Researchers measured Cd (purity at least 99.9%, 5 K) and found that its thermal conductivity is 69 W/(cm K).